Laboratory data

According to lab measurements, Y2S3 (monoclinic) has a unit cell of a = 17.52 Å, b = 4.02 Å, c = 10.17 Å.